Al(OH)3 (gibbsite, specific gravity) by measurement -> density 2.4 g/cm³
GdB6 (X-ray density, nominal MB6) by measurement -> density 5.325 g/cm³
U3O8 (Cmcm, β) by measurement -> density 8.32 g/cm³
CaAl2Si2O8 (anorthite, average specific gravity of natural mineral) by measurement -> density 2.73 g/cm³
U by measurement -> density 19.05 g/cm³
Sb2S3 (Pnma, stibnite, specific gravity of natural mineral) by measurement -> density 4.6 g/cm³
KAlSi3O8 (C2/m, orthoclase, specific gravity, natural mineral) by measurement -> density 2.57 g/cm³
MgCO3 (R-3c, magnesite) by measurement -> density 2.958 g/cm³
K2YF5 (Pr-doped) by measurement -> density 3.1 g/cm³
ZrSiO4 (I41/amd, zircon, nonmetamict) by measurement -> density 4.66 g/cm³
NaCa2Si3O8(OH) (pectolite, natural, Lake Nipigon, Ontario) by measurement -> density 2.857 g/cm³
Cu3(CO3)2(OH)2 (azurite, specific gravity) by measurement -> density 3.77 g/cm³